composition, source, bond length [Å]
"SrCO3 (Pnma, strontianite, average, for C-O)", experimental, 1.285
"Cd(Hg2)2Hg3O4(CrO4)2 (P-1, Hg3-O4, mercurous dumbbell, for Hg-O)", experimental, 2.098
"Na2(HSO4)2(H2SO4) (mean, unprotonated O, H2SO4 tetrahedra, for S-O)", experimental, 1.43
"Sm (R-3m, δ-Sm (hR3), shorter of two near distances, for Sm-Sm)", experimental, 3.59
"TmFeO3 (Pnma, shortest of three Fe-O distances, for Fe-O)", experimental, 2.003
"MnTiO3 (R3c, LiNbO3 structure (MnTiO3 II), for Ti-O)", experimental, 1.865
"UTl3 (Pm-3m, AuCu3 type, for U-Tl)", experimental, 3.315
"GdSrAlO4 (average over AlO6 octahedron, for Al-O)", experimental, 1.885
"Mn3SnC (cubic, for Mn-Mn, 298 K)", experimental, 2.826
"Mo6S8 (average M-M distance within the M6 cluster, for Mo-Mo)", experimental, 2.78
"AmOCl (P4/nmm, PbFCl type, four M-O bonds, for Am-O)", experimental, 2.34
"VO2 (monoclinic M1, short V-V distance in dimerized chains, for V-V)", experimental, 2.62
"Tl2Mo6Te6 (hexagonal chain compound, mean of shortest intracluster distances, spread 0.06 A, for Mo-Mo)", experimental, 2.69
"Xe2SO3F3AsF6 (P21/c, terminal oxygen, for S-O)", experimental, 1.39
"NbSe3 (monoclinic, Se-Se pair in column III, for Se-Se)", experimental, 2.37
"Li6CoO4 (P42/nmc, for Co-O)", experimental, 2
"Ho3Fe5O12 (Ia-3d, garnet, shorter of two R-O distances, for Ho-O, 673 K)", experimental, 2.362
NdFSe (for Nd-F), experimental, 2.57
"BaCrO3 (R-3m, 27R, Cr(3)-O(3), for Cr-O)", experimental, 1.961
"Cs2UO2Br4 (uranyl U=O bond, for U-O)", experimental, 1.69
"Fe80B20 (amorphous, mean pair distance in metallic glass, for Fe-Fe)", experimental, 2.57
"LaAgOS (P4/nmm, for Ag-S)", experimental, 2.67
"CuInO2 (film, delafossite, film deposited at 1e-2 mbar O2, disordered, for Cu-O)", experimental, 1.861
"RuBr3 (metal-metal distance within pair, paired phase, for Ru-Ru)", experimental, 2.73